Reported measurements

compound, source, ferroelectric Curie temperature [K]
SbSI0.91Br0.09, measured, 304
LiTaO3 (stoichiometric composition), measured, 960